Laboratory data

[measured] CrCl3 (for Cr, 100 to 300 K): effective paramagnetic moment = 3.9 μB
[measured] Mn0.02Au0.98 (spin-glass alloy, clusters may enhance moment, for Mn): effective paramagnetic moment = 10.6 μB
[measured] UAs2 (P4/nmm, Cu2Sb type, for U): effective paramagnetic moment = 2.94 μB
[measured] DyMn12 (I4/mmm, ThMn12 type, from data above the Neel temperature; small Mn contribution included, for Dy): effective paramagnetic moment = 10.5 μB
[measured] VCl2 (room-temperature moment, reduced by antiferromagnetic interaction, for V, 298 K): effective paramagnetic moment = 2.42 μB
[measured] NdNi2P2 (for Nd): effective paramagnetic moment = 3.47 μB
[measured] CrOF3 (for Cr): effective paramagnetic moment = 1.87 μB
[measured] YNi4B (for Ni): effective paramagnetic moment = 0.5 μB
[measured] UAl2 (approximate, above 50 K, for U): effective paramagnetic moment = 3 μB
[measured] ReCl5 (Curie-Weiss fit below 150 K, for Re): effective paramagnetic moment = 2.21 μB
[measured] Fe(SO4)(OH)(H2O)3 (amarantite, single-temperature value near room temperature, lowered by antiferromagnetic coupling, for Fe): effective paramagnetic moment = 2.53 μB
[measured] MoCl4 (β, approximate value, for Mo): effective paramagnetic moment = 2.4 μB
[measured] Cs2RuF6 (K2GeF6 type, for Ru): effective paramagnetic moment = 2.98 μB
[measured] UBi2 (P4/nmm, for U): effective paramagnetic moment = 2.85 μB
[measured] Mn0.49Ga0.51 (for Mn, 698 to 983 K): effective paramagnetic moment = 4.33 μB
[measured] NdV2Al20 (Fd-3m, CeCr2Al20 type, fit above 200 K, for Nd, along [110]): effective paramagnetic moment = 3.78 μB